Laboratory data

In the laboratory, EuOs4Sb12 (Im-3, filled skutterudite) shows a unit cell of a = 9.319 Å.
In the laboratory, Na2Mn(NH2)4 (monoclinic) shows a unit cell of a = 6.25 Å, b = 14.52 Å, c = 7.17 Å.
According to lab measurements, Si (298 K) has a unit cell of a = 5.431 Å.
In the laboratory, PbBi4S7 (orthorhombic, b = 3680 pm type) shows a unit cell of a = 13.3 Å, b = 36.8 Å, c = 4.03 Å.
According to lab measurements, CeCl3(H2O)7 (triclinic Delauny cell, Z=2, 298 K) has a unit cell of a = 8.2 Å, b = 10.43 Å, c = 7.98 Å.
In the laboratory, NbN0.94 (cubic NbN III) shows a unit cell of a = 4.38 Å.
According to lab measurements, Sb (trigonal) has a unit cell of a = 4.307 Å, c = 11.273 Å.
According to lab measurements, BaSiO3 (orthorhombic) has a unit cell of a = 5.618 Å, b = 12.445 Å, c = 4.582 Å.
According to lab measurements, Na4K4(Al8Si8O32)(H2O)10 (amicite) has a unit cell of a = 10.23 Å, b = 10.42 Å, c = 9.88 Å.
According to lab measurements, BaVS3 (P63/mmc, hexagonal, 298 K) has a unit cell of a = 6.72 Å, c = 5.61 Å.
In the laboratory, Mo2C (hexagonal) shows a unit cell of a = 3.003 Å, c = 4.729 Å.
In the laboratory, Ti0.74Ir0.26 (Pm-3n, A15) shows a unit cell of a = 5.008 Å.
In the laboratory, SnO (tetragonal) shows a unit cell of a = 3.77 Å.
In the laboratory, Sm2Tc2O7 (Fd-3m, pyrochlore) shows a unit cell of a = 10.352 Å.
In the laboratory, Al9Fe2 (monoclinic) shows a unit cell of a = 8.69 Å, b = 6.35 Å, c = 6.32 Å.
According to lab measurements, Mg(UO2)2(AsO4)2(H2O)10 (P42/n, novacekite II, synthetic) has a unit cell of a = 7.1 Å, c = 20.01 Å.
In the laboratory, TaS2 (P63/mmc, 2H) shows a unit cell of a = 3.31 Å, c = 12.07 Å.
According to lab measurements, Na0.25WO2.75F0.25 (cubic bronze, approximate composition) has a unit cell of a = 3.811 Å.
According to lab measurements, La0.667Ca0.333MnO3 has a unit cell of a = 5.47 Å, b = 5.47 Å, c = 7.74 Å.
According to lab measurements, La2Te3 (I-43d, Th3P4-defect structure) has a unit cell of a = 9.617 Å.
In the laboratory, Cr2Sn2Se7 (cubic) shows a unit cell of a = 10.68 Å.
In the laboratory, SnCdO3 (distorted perovskite, pseudocubic cell) shows a unit cell of a = 7.8 Å.
According to lab measurements, Pr2SnS5 (orthorhombic, axis setting with a < b) has a unit cell of a = 7.819 Å, b = 11.214 Å, c = 3.964 Å.
In the laboratory, K2ThO3 (monoclinic, Li2TiO3 type) shows a unit cell of a = 6.41 Å, b = 11.09 Å, c = 12.72 Å.
According to lab measurements, KHSO4 (mercallite) has a unit cell of a = 8.412 Å, b = 9.8 Å.
According to lab measurements, La1.95Ca0.05CuO3.985 (powder, orthorhombic distorted K2NiF4 type, quenched from 1100 C in air) has a unit cell of a = 5.351 Å, b = 5.387 Å, c = 13.15 Å.
According to lab measurements, BiOI (tP6) has a unit cell of a = 3.99 Å.
In the laboratory, Na2Co(CNS)4(H2O)8 (julienite, monoclinic cell) shows a unit cell of a = 18.941 Å, b = 19.209 Å, c = 5.46 Å.
According to lab measurements, Pu (I4/mmm, In type (tetragonal), high-temperature phase, above 463 C) has a unit cell of a = 3.326 Å, c = 4.463 Å.
In the laboratory, TlVF4 (orthorhombic, 298 K) shows a unit cell of a = 5.353 Å, b = 5.305 Å, c = 12.88 Å.
In the laboratory, Al70.2Ni15.1Co14.7 (decagonal quasicrystal, type I superstructure, rounded period along tenfold axis, along c) shows a unit cell of c = 8 Å.
In the laboratory, NiCr2O4 (polycrystal, spinel, 298 K) shows a unit cell of a = 8.316 Å.